Values from experiment

- Cs3Ag2Ba(CNS)7 (tetragonal): density (experimental) 3 g/cm³
- Tm (hcp, 293 K): density (experimental) 9.3 g/cm³
- Al2SiO5 (Pnma, sillimanite, specific gravity of natural mineral): density (experimental) 3.2 g/cm³
- (NH4)2SiF6 (P-3m1, bararite, from X-ray cell): density (experimental) 2.1 g/cm³
- Al2(PO4)(OH)3 (augelite): density (experimental) 2.7 g/cm³
- Ca4P2O9 (hilgenstockite, orthorhombic): density (experimental) 3.1 g/cm³
- Tm (P63/mmc, hcp, 293 K): density (experimental) 9.3 g/cm³
- Rb (140 K): density (experimental) 1.6 g/cm³
- Cu2Pb2(SeO4)(SeO3)(OH)4 (schmiederite, calculated from X-ray cell): density (experimental) 5.6 g/cm³
- Cu2CoGeSe4 (tetragonal): density (experimental) 5.6 g/cm³
- SnO2 (cassiterite, natural gem): density (experimental) 6.9 g/cm³
- Sb2S2O (C2/m, kermesite): density (experimental) 4.7 g/cm³
- Ge3N4 (300 K): density (experimental) 5.2 g/cm³
- Al2O3 (α, white fused alumina abrasive): density (experimental) 4 g/cm³
- Zr0.6971Gd0.3029O1.84855 (Fm-3m, fluorite): density (experimental) 6.7 g/cm³
- NaCaAlF6(H2O) (pachnolite): density (experimental) 3 g/cm³
- SrSO4 (Pnma, orthorhombic): density (experimental) 3.9 g/cm³
- Fe (ingot iron, commercial purity): density (experimental) 7.9 g/cm³
- TiN (film, industrial PVD coating): density (experimental) 5.2 g/cm³
- FeCl2 (lawrencite): density (experimental) 3.2 g/cm³
- Ca2B4O4(OH)7Cl(H2O)7 (C2/c, hydrochlorborite, measured specific gravity): density (experimental) 1.8 g/cm³
- H2O (ice, solid at melting point, 273 K): density (experimental) 0.92 g/cm³
- Zr2Al3: density (experimental) 4.7 g/cm³
- HgBr2 (rhombic): density (experimental) 6 g/cm³